Experimental results

compound & method & unit cell \\
\hline
CaF2 (cubic) & experiment & a = 5.46 Å \\
BiOBr (P4/nmm, PbFCl type, 298 K) & experiment & a = 3.926 Å, c = 8.103 Å \\